Experimental results

V2O3 by measurement -> melting point 1960 °C
TiAl by measurement -> melting point 1450 °C
CdBr2(H2O)4 by measurement -> melting point 36 °C
Ni by measurement -> melting point 1460 °C